compound, source, pressure derivative of the bulk modulus
NaF (isothermal), measured, 5.2